Task: give the experimental result for CsI.
Answer: band gap 6.3 eV

Task: give the experimental result for In(PO3)3.
Answer: band gap 5.6 eV

Task: give the experimental result for HgS (cinnabar, diffuse reflectance spectroscopy).
Answer: band gap 2.1 eV

Task: give the experimental result for CdSnP2 (I-42d, direct, A transition, electroreflectance, 300 K).
Answer: band gap 1.17 eV

Q: What band gap has been measured for SnS2 (berndtite)?
A: 2.1 eV.

Task: give the experimental result for K11Cu32Sn12S48(H2O)4 (cubic).
Answer: band gap 1.9 eV

Task: give the experimental result for Sn2S3.
Answer: band gap 1.1 eV

Q: What band gap has been measured for ZnSe (film, MOCVD buffer layer)?
A: 2.67 eV.

Task: give the experimental result for K0.70Sn2.70Bi11.30Se20 (monoclinic).
Answer: band gap 0.3 eV

Task: give the experimental result for AgInS2 (orthorhombic, direct, unpolarised light, photoconductivity, 300 K).
Answer: band gap 2.06 eV

Task: give the experimental result for SnTe (Fm-3m, rock-salt, approximate, direct or nearly direct, 298 K).
Answer: band gap 0.2 eV

Task: give the experimental result for InAs (300 K).
Answer: band gap 0.36 eV

Task: give the experimental result for AlN (film, polycrystalline laser CVD film).
Answer: band gap 6.0 eV

Task: give the experimental result for GaAs (approximate, band-edge transition, 11 K).
Answer: band gap 1.51 eV

Q: What band gap has been measured for Xe (solid)?
A: 9.3 eV.

Task: give the experimental result for FeS (p-type).
Answer: band gap 0.1 eV

Q: What band gap has been measured for ZnS (P63mc, wurtzite)?
A: 3.9 eV.

Task: give the experimental result for Se (grey, 300 K).
Answer: band gap 1.8 eV

Task: give the experimental result for Ag2CrO4 (approximate value).
Answer: band gap 1.8 eV

Task: give the experimental result for SiC (F-43m, 3C, approximate value).
Answer: band gap 2.4 eV

Task: give the experimental result for GaN (film, cubic, band-to-band emission energy, GaN grown in U-grooves on Si(100), cathodoluminescence, 280 K).
Answer: band gap 3.22 eV

Task: give the experimental result for CuInSe2 (p-type, from absorption edge, photoacoustic spectroscopy, 298 K).
Answer: band gap 1.01 eV

Q: What band gap has been measured for Al2O3?
A: 9.0 eV.

Task: give the experimental result for Nb2O5 (film).
Answer: band gap 3.3 eV